Reported measurements

| compound | core-level binding energy [eV], experimental |
|---|---|
| Zr(OH)4 (3d5/2, for Zr) | 183.6 |